Experimental results

composition, source, heat capacity [J/(mol K)]
Fe, experimental, 25.72
"Ir (mean value, about room temperature to 100 C)", experimental, 25.7
Cr (300 K), experimental, 22.9
Pb (mean value from 0 C), experimental, 26.9
Ag (273 K), experimental, 25.01
Co (273 to 373 K), experimental, 25.6
"Al (labelled as constant-volume specific heat, 300 K)", experimental, 24.3
"SiI4 (Pa-3, 298 K)", experimental, 108
MgF2 (298.15 K), experimental, 61.54
"Pt (mean over range, 273 to 373 K)", experimental, 26.22
"Sn (mean over 0 to 100 C, 273 to 373 K)", experimental, 27.3
"SiO2 (amorphous, fused quartz, 273 K)", experimental, 42.2